Yb2Si2O7 (at 589 nm, least principal value) | experimental | refractive index 1.74
Fe3(SO4)4(H2O)22 (at 589 nm, bilinite, mean index, approximate, fibrous aggregate) | experimental | refractive index 1.5
LiNbO3 (R3c, ilmenite, in the basal plane) | experimental | refractive index 2.286
ZnS (approximate) | experimental | refractive index 2.4
ZnSe (ceramic, at 10000 nm, hot pressed) | experimental | refractive index 2.407
BaFe2TiSi2O9 (at 589 nm, bafertisite, middle principal value) | experimental | refractive index 1.83
MnO(OH) (at 589 nm, feitknechtite (β), along c) | experimental | refractive index 1.95
CaAl2Si4O12(H2O)6 (at 589 nm, chabazite, natural, pseudo-rhombohedral, greatest principal value) | experimental | refractive index 1.4858
CdF2 (at 589 nm) | experimental | refractive index 1.55
Fe3(PO4)2(H2O)4 (at 589 nm, ludlamite, single tabulated value) | experimental | refractive index 1.675
NaMnFe2(PO4)3 (C2/c, at 589 nm, alluaudite, natural sample, Fe/Mn = 2.29, middle principal value) | experimental | refractive index 1.802
NH4H2PO4 (at 532 nm, along c) | experimental | refractive index 1.482
ZrSiO4 (at 589 nm, zircon, approximate value, in the basal plane) | experimental | refractive index 1.923
YF3 (at 589 nm, least principal value) | experimental | refractive index 1.539
SiC (F-43m, 3C, zincblende, 298 K) | experimental | refractive index 2.7
FeSO4(H2O)7 (at 589 nm, monoclinic, middle principal value, 298 K) | experimental | refractive index 1.478